- SbF3: heat of fusion (experimental) 21 kJ/mol
- SO3: heat of fusion (experimental) 8.6 kJ/mol
- Tl2Si2S5: heat of fusion (experimental) 51.6 kJ/mol
- BaH2: heat of fusion (experimental) 25 kJ/mol